Band-gap energy
- Pt₃Th₇: 0 eV
- LaPt₃P: 0 eV
- PtSc: 0 eV
- platinum disulfide: 0.95 eV
- PtBiTe: 0 eV
- BiPt: 0 eV